Reported measurements

Experiments find that P (at 657 nm, white) has a refractive index of 2.093. Experiments find that Rb2PdCl4 (least principal value) has a refractive index of 1.525. Experiments find that K2Mg(CO3)2(H2O)4 (at 589 nm, least principal value) has a refractive index of 1.465. Experiment gives ZnSe (at 10600 nm, cubic) a refractive index of 2.42. Experiments find that CaCO3 (at 300 nm, hexagonal, in the basal plane, 298 K) has a refractive index of 1.7216. Experiments find that ZnFe2(PO4)2(OH)2 (at 589 nm, greatest principal value) has a refractive index of 1.795. Experiments find that CaAl18(PO4)12(OH)20(H2O)28 (at 589 nm, matulaite, middle principal value) has a refractive index of 1.576. Experiment gives NH4MnF3 (Pm-3m, cubic perovskite, visible range) a refractive index of 1.49. Experiments find that KAl2(PO4)2OH(H2O)4 (at 589 nm, minyulite, least principal value) has a refractive index of 1.531. Experiments find that SrVSi2O7 (Cmcm, at 589 nm, haradaite, natural mineral, some Ba and Ca for Sr, greatest principal value) has a refractive index of 1.734. Experiment gives Ca3Cr2(SiO4)0.4(OH)10.4 (powder, at 589 nm, hydrogarnet) a refractive index of 1.722. Experiments find that P2O5 (at 589 nm, S form, in the basal plane) has a refractive index of 1.599. Experiment gives NaAlSi3O8 (at 589 nm, analbite (high-temperature albite), crystals grown at refractory/glass reaction zone, least principal value) a refractive index of 1.527. Experiments find that NaFe3(PO4)2(OH)4(H2O)2 (at 589 nm, cyrilovite, in the basal plane) has a refractive index of 1.803. Experiment gives PbMoO4 (at 633 nm, tetragonal 4/m, along c) a refractive index of 2.262. Experiment gives TiO2 (film, e-beam evaporated from TiO2 at 0.15 nm/s) a refractive index of 2.26. Experiments find that KAlSi3O8 (at 589 nm, sanidine, least principal value) has a refractive index of 1.522. Experiments find that ZrSiO4 (I41/amd, zircon) has a refractive index of 2. Experiments find that BN (F-43m, zincblende, visible range) has a refractive index of 2.117. Experiment gives InP (zincblende, 298 K) a refractive index of 3.33. Experiments find that Zn2Cu(AsO4)2 (P-1, at 589 nm, stranskiite, greatest principal value) has a refractive index of 1.874. Experiments find that NiSeO4(H2O)6 (at 589 nm) has a refractive index of 1.5393. Experiment gives Cu2AsO4OH (at 589 nm, least principal value) a refractive index of 1.76. Experiment gives S (at 589 nm, monoclinic) a refractive index of 2.06.